{"formula": "CdAs2", "source": "measured", "electron mass [m_e]": 0.2}
{"formula": "Ge (average of transverse and longitudinal masses)", "source": "measured", "electron mass [m_e]": 0.22}
{"formula": "Hg0.8Cd0.2Te (77 K)", "source": "measured", "electron mass [m_e]": 0.007}
{"formula": "PbS (Fm-3m, NaCl type)", "source": "measured", "electron mass [m_e]": 0.1}
{"formula": "HgTe (F-43m, zincblende)", "source": "measured", "electron mass [m_e]": 0.03}
{"formula": "Mg2Ge", "source": "measured", "electron mass [m_e]": 0.18}
{"formula": "Si (density-of-states, all 6 valleys combined, 300 K)", "source": "measured", "electron mass [m_e]": 1.09}
{"formula": "Si (Fd-3m, diamond, density-of-states, all 6 valleys, from measured band masses)", "source": "measured", "electron mass [m_e]": 1.08}
{"formula": "Si (longitudinal, 4.2 K)", "source": "measured", "electron mass [m_e]": 0.9}
{"formula": "Pb0.98Mn0.02Te (Fm-3m, 1e+19 carriers per cm³, NaCl type, conductivity mass, n-type)", "source": "measured", "electron mass [m_e]": 0.081}
{"formula": "ZnS (average weighted mass)", "source": "measured", "electron mass [m_e]": 0.3}
{"formula": "Hg0.8025Cd0.1975Te (3.1e+15 carriers per cm³, at Fermi level, degenerate n-type, 4.2 K)", "source": "measured", "electron mass [m_e]": 0.00755}
{"formula": "ZnO (film, 4.5e+20 carriers per cm³, density-of-states, Al-doped, degenerate n-type)", "source": "measured", "electron mass [m_e]": 0.47}
{"formula": "InSb (4.6e+13 carriers per cm³, zone centre, 4.2 K)", "source": "measured", "electron mass [m_e]": 0.01359}
{"formula": "PbTe (n-type, band edge, L-point ellipsoid, transverse, 1.2 to 4.2 K)", "source": "measured", "electron mass [m_e]": 0.024}
{"formula": "GaP (cubic, X valley, low temperature, transverse)", "source": "measured", "electron mass [m_e]": 0.253}